Experimental results

| formula | elastic constant C13 [GPa], experimental |
|---|---|
| Mg2SiO4 (forsterite, 298 K) | 68.8 |
| In (tetragonal, adiabatic, 300 K) | 41.51 |
| TiO2 (P42/mnm, rutile) | 136.2 |
| FeSiO3 (ferrosilite (orthorhombic pyroxene), 298 K) | 72 |